Values from experiment

[measured] CaMn2O4 (Pbcm, at 589 nm, marokite, approximate value, middle principal value): refractive index = 2.4
[measured] ZnS (at 633 nm, uniaxial crystal, along c): refractive index = 2.4
[measured] SiO2 (amorphous, at 589 nm, quartz amorphised by neutron irradiation, 1.5e20/cm2): refractive index = 1.5
[measured] PuF3 (at 589 nm, along c): refractive index = 1.7
[measured] NaCaB5O9(H2O)5 (at 589 nm, probertite, least principal value): refractive index = 1.5
[measured] PbS (Fm-3m, at 589 nm, galena): refractive index = 4.3
[measured] Ca3(SiO3OH)2(H2O)2 (at 589 nm, afwillite, greatest principal value): refractive index = 1.6
[measured] CaMgSi2O6 (at 589 nm, diopside, greatest principal value): refractive index = 1.7